Measured properties

When Fe3Si (Fm-3m, polycrystal, D0_3, 300 K) is measured, the saturation moment per atom is 1.15 μB.
When Nd(Co0.56Fe0.44)9Si2 (I41/amd, polycrystal, BaCd11-derived tetragonal, 300 K) is measured, the saturation moment per atom is 1.01 μB.
Researchers measured Gd3Fe28.0Cr1.0H4.2 (C2/m, powder, 4.2 K) and found that its saturation moment per atom is 1.04 μB.
When Co3B (Pnma, Fe3C type) is measured, the saturation moment per atom is 0.833 μB.
Researchers measured Sc2FeRuRh4B2 (at 2 T, 4 K) and found that its saturation moment per atom is 0.31 μB.
Researchers measured ZrZn2 (Fd-3m, C15 cubic Laves) and found that its saturation moment per atom is 0.0567 μB.
When Zn0.95V0.05O (film, PLD film on R-cut sapphire, grown at 600 C) is measured, the saturation moment per atom is 0.013 μB.
Researchers measured DyAl1.80Ni0.20 (4.2 K) and found that its saturation moment per atom is 2.68 μB.
When Ba2Mg2Fe12O22 (Y-type hexaferrite, 0 K) is measured, the saturation moment per atom is 0.182 μB.
Researchers measured Gd5Ge2Si1.54Sn0.46 (approximate, printed per Gd, 4 K) and found that its saturation moment per atom is 4.06 μB.
When CrBr3 is measured, the saturation moment per atom is 0.75 μB.
When Sr2FeMoO6 (I4/m, polycrystal, tetragonal double perovskite, 8.8% Fe/Mo antisite disorder) is measured, the saturation moment per atom is 0.37 μB.